Measured properties

formula	unit cell (lab-measured)
Na2Zn3(SeO3)4(H2O)2	a = 15.79 Å, b = 6.57 Å, c = 14.68 Å
Gd (P63/mmc, hcp, 298 K)	a = 3.63 Å
ZrGe2 (ZrSi2 type)	a = 3.79 Å, b = 14.96 Å, c = 3.76 Å
LaMg3 (BiF3 type (D03))	a = 7.48 Å
LiB(OH)4(H2O)6 (P3)	c = 6.17 Å
Pb4In9S17 (orthorhombic, alternative axis setting, b and c swapped)	a = 22.76 Å, b = 15.2 Å, c = 3.86 Å
GdFe6Ge6 (YCo6Ge6 type)	a = 5.12 Å, c = 4.06 Å
LaH2 (Fm-3m, β (fluorite), 300 K)	a = 5.67 Å
KB5O8(H2O)4	b = 11.11 Å
K0.6NbSe2 (K content approximate)	a = 3.48 Å
Cs2ZrCl6 (Fm-3m, K2PtCl6 type (J1_1))	a = 10.43 Å
MgSe (Fm-3m, rock-salt, 298 K)	a = 5.45 Å